Reported measurements

| formula | monoclinic angle β [°], measured |
|---|---|
| Eu2(OH)4SO4 (powder) | 98.784 |
| Tl5Sb5As8S22 (rebulite) | 105.03 |
| (NH4)2Cd(SO4)2(H2O)6 (Tutton salt) | 106.7 |
| Cu10Bi12S23 (cuprobismutite) | 101.18 |
| Tl2Ge2Se5 (monoclinic) | 107.1 |
| CaP4O11 (monoclinic P21/c polymorph) | 134.26 |
| Ba3Ce2(CO3)5F2 (cebaite) | 94.6 |
| UBr3(H2O)6 (monoclinic hexahydrate) | 92.99 |